composition, source, diffusion coefficient [cm²/s]
"Fe (fcc, for C, 1173 K)", experimental, 5.9e-08
"CoTe (P63/mmc, NiAs type, for Co, 1078 K)", experimental, 1.5e-07
"La2Cu0.5Ni0.5O4 (K2NiF4 type, tracer self-diffusion, oxygen-hyperstoichiometric (O4+delta), for O, 1073 K)", experimental, 3.6e-07
"Ti (alpha, for C, 1009 K)", experimental, 2e-09
"CdSe (interdiffusion, chalcogen saturated, extrapolated to pure compound, for Te, 823 K)", experimental, 3e-14
"Si (polycrystal, effective value in polysilicon, retarded by grain-boundary trapping, approximate, for H, 523 K)", experimental, 1e-13
"Se (polycrystal, for Hg, 298 K)", experimental, 8e-13
"SiO2 (self-diffusion, for O, 1273 K)", experimental, 1.3e-18